Laboratory data

As measured, GaN (film, acceptor, optical binding energy, approximate, for Mg, 60 K) is found to have a defect level above the valence band of 230 meV.
As measured, GaN (film, acceptor, activation energy, for Mg) is found to have a defect level above the valence band of 160 meV.
GaN (film, acceptor, thermal ionisation energy, annealed p-type film, for Mg, 77 to 318 K) was studied experimentally, and its defect level above the valence band equals 142 meV.
As measured, Ge (singly ionized double acceptor Zn-, for Zn, 8 to 10 K) is found to have a defect level above the valence band of 86.51 meV.
As measured, Si (acceptor, substitutional, for In) is found to have a defect level above the valence band of 157 meV.
As measured, Ga0.47In0.53As (film, 1.4e+17 carriers per cm³, deep acceptor, Fe3+/Fe2+, p-type Zn-doped LPE layer on InP:Fe, for Fe) is found to have a defect level above the valence band of 150 meV.
ZnSe (acceptor activation energy, MOVPE-grown, for Sb) was studied experimentally, and its defect level above the valence band equals 55 meV.
AlSb (acceptor, ionisation energy, for Zn) was studied experimentally, and its defect level above the valence band equals 33 meV.